Measured properties

- W (enthalpy of atomisation at 298 K, 298 K): cohesive energy (measured) 200 kcal/mol
- B (atomisation enthalpy at 298 K, 298 K): cohesive energy (measured) 135 kcal/mol
- Si (enthalpy of atomisation from the standard state at 298 K, 298 K): cohesive energy (measured) 108 kcal/mol
- Cu (bulk): cohesive energy (measured) 80 kcal/mol
- Pb (tabulated as atomization energy of the element): cohesive energy (measured) 47 kcal/mol
- Y (heat of atomization at 300 K, 300 K): cohesive energy (measured) 98 kcal/mol
- TiS2 (P-3m1, CdI2 type): cohesive energy (measured) 326 kcal/mol
- Cd (standard enthalpy of formation of gaseous atoms): cohesive energy (measured) 27 kcal/mol
- Na2SO4 (standard atomization enthalpy): cohesive energy (measured) 688 kcal/mol
- Ho (hcp, heat of sublimation): cohesive energy (measured) 70 kcal/mol
- Pd (enthalpy of atomization at 298 K, 298 K): cohesive energy (measured) 90 kcal/mol
- AuI (298 K): cohesive energy (measured) 117 kcal/mol